Values from experiment

CoSO3(H2O)6 (Mg(H2O)6SO3 type) | measured | unit cell a = 8.84 Å, c = 9.06 Å